Laboratory data

[lab-measured] Pb4SCl6 (orthorhombic, directly measured): density = 6.1 g/cm³
[lab-measured] Mg5(CO3)4(OH)2(H2O)4 (P21/c, hydromagnesite, calculated from X-ray cell): density = 2.2 g/cm³
[lab-measured] CuI (cubic): density = 5.6 g/cm³
[lab-measured] Rb2ZnSn2S6 (monoclinic, calculated from X-ray cell, 183 K): density = 3.6 g/cm³
[lab-measured] Al2O3 (ceramic, 99.5% alumina): density = 4 g/cm³
[lab-measured] Xe (Fm-3m, fcc): density = 3.6 g/cm³
[lab-measured] Li2SiO3 (Cmc21): density = 2.5 g/cm³
[lab-measured] AlO(OH): density = 3 g/cm³
[lab-measured] In2O3 (bcc): density = 7.2 g/cm³
[lab-measured] MgAl2O4 (theoretical (full) density): density = 3.6 g/cm³
[lab-measured] Pb4(SO4)(CO3)2(OH)2 (R-3, susannite): density = 6.5 g/cm³
[lab-measured] SiO2 (quartz, synthetic): density = 2.6 g/cm³
[lab-measured] Ca(UO2)2(PO4)2(H2O)10.5 (autunite, natural mineral, 0.26 wt% MgO, 19.60 wt% water, specific gravity): density = 3.2 g/cm³
[lab-measured] MgSO4(H2O)6 (C2/c, hexahydrite): density = 1.8 g/cm³
[lab-measured] Fe (polycrystal, hard-drawn wire): density = 7.9 g/cm³
[lab-measured] Nd2(SO4)3(H2O)8 (directly measured density): density = 2.8 g/cm³